Laboratory data

composition, source, refractive index
"SiO2 (film, typical average film value)", experimental, 1.46